Values from experiment

composition & method & activation energy of diffusion [eV] \\
\hline
Zr2NiH4.8 (from jump rate, lower-energy of two processes, for H) & experiment & 0.11 \\
ZnS (P63mc, wurtzite, 1 atm Zn vapor, for Zn, 1198 to 1348 K) & experiment & 4.2 \\
Ag0.68Cd0.32 (for Cd) & experiment & 1.52 \\
Ge (average of literature values, concentration-independent analysis, for As) & experiment & 2.5 \\
Fe (Fm-3m, fcc, for H) & experiment & 0.44732 \\
CaFe2O4 (for Fe) & experiment & 3.1 \\
Zn (for Zn, along c, 513 to 683 K) & experiment & 0.939 \\
Fe (Fm-3m, γ, for N, 1183 to 1664 K) & experiment & 1.7458 \\
La0.8Sr0.2CoO3 (tabulated as chemical diffusion, 1 atm, for O) & experiment & 2.2 \\
Ni (dilute solute, for Mn) & experiment & 2.9054 \\
ZnO (deuterium from plasma exposure, simple depth estimate, error 0.12 eV, for D, 373 to 573 K) & experiment & 0.17 \\
PbSe (for Ag, 673 to 1123 K) & experiment & 0.352 \\
Ag (for Au) & experiment & 1.9731 \\
Si (apparent activation energy, for In) & experiment & 3.6 \\
Si (amorphous, purely thermal diffusion, no ion irradiation, for Au) & experiment & 1.42 \\
V (Im-3m, bcc, dilute limit, for D) & experiment & 0.073 \\
Zr (P63/mmc, α (hcp), for Zr) & experiment & 3.17 \\
ZrSiO4 (zircon, dry conditions, 18O tracer, for O) & experiment & 4.6465 \\
Pr7O12 (iota, self-diffusion, larger oxygen excess, at constant oxygen pressure, for O) & experiment & 0.356 \\
W (for W) & experiment & 5.8889 \\
W (Im-3m, bcc, self-diffusion, for W) & experiment & 5.45 \\
Al2O3 (α, attributed to extrinsic mechanism, for O) & experiment & 6.37 \\
Ge (interstitial diffusion, for Au) & experiment & 0.63 \\
AgI (β, for I, along a, 353 to 413 K) & experiment & 0.29 \\
Ge (for In, 827 to 1192 K) & experiment & 3.63 \\
Ca0.67Na0.33Al1.67Si2.33O8 (plagioclase, in air, for Ba, along perpendicular to [010]) & experiment & 3.5342 \\
Si (for H) & experiment & 0.5 \\
Si (for Au) & experiment & 1.6 \\
Co (Fm-3m, polycrystal, fcc, for Co, 1273 to 1573 K) & experiment & 2.67 \\
Mg (P63/mmc, hcp, for Mg) & experiment & 1.4096 \\
InP (for S, 858 to 981 K) & experiment & 1.94 \\
Ta (volume diffusion, Nb-95 tracer, for Nb, 1273 to 2773 K) & experiment & 4.3538 \\